Experimental results

NiAl0.25Fe1.75O4 (spinel) by measurement -> saturation magnetisation 0.13 T
GdCo4 (amorphous, film, unannealed) by measurement -> saturation magnetisation 0.0829 T
Fe5Co70Si15B10 (amorphous, 298 K) by measurement -> saturation magnetisation 0.67 T
La2Co14B (powder, 300 K) by measurement -> saturation magnetisation 0.74 T
Co0.80Cr0.20 (P63/mmc, film, hcp) by measurement -> saturation magnetisation 0.276 T
MnBi (low temperature, T to 0 K) by measurement -> saturation magnetisation 0.848 T
Fe2O3 (γ, 298 K) by measurement -> saturation magnetisation 0.524 T
Y0.45Eu1.45Ca1.1Fe3.9Si0.6Ge0.5O12 (film, garnet, epitaxial film, 298 K) by measurement -> saturation magnetisation 0.0218 T
Li0.5Fe2.5O4 (298 K) by measurement -> saturation magnetisation 0.355 T
Co0.7Zn0.3Fe2O4 (polycrystal, 223 K) by measurement -> saturation magnetisation 0.704 T
La2Fe14B (300 K) by measurement -> saturation magnetisation 1.27 T
Fe2Co (saturation induction, approximate composition, 298 K) by measurement -> saturation magnetisation 2.43 T
Fe0.942Si0.058 (grain-oriented, 3 wt% Si, saturation flux density) by measurement -> saturation magnetisation 2.01 T
NiFe2O4 (298 K) by measurement -> saturation magnetisation 0.339 T
Fe67Co18B14Si1 (amorphous) by measurement -> saturation magnetisation 1.8 T
Y3Fe4.8Al0.2O12 (polycrystal, garnet, 298 K) by measurement -> saturation magnetisation 0.142 T